- CaF2 (ceramic, fluorite, synthesized hot-pressed optical ceramic): microindentation hardness (measured) 2.6 GPa
- WSi2 (tetragonal): microindentation hardness (measured) 11 GPa
- CdTe (F-43m, sphalerite): microindentation hardness (measured) 0.6 GPa
- WC: microindentation hardness (measured) 24 GPa
- Ta3B4 (orthorhombic): microindentation hardness (measured) 34 GPa
- CdSiAs2 (I-42d, chalcopyrite): microindentation hardness (measured) 6.1 GPa
- AlN (ceramic): microindentation hardness (measured) 12 GPa
- B4C: microindentation hardness (measured) 35 GPa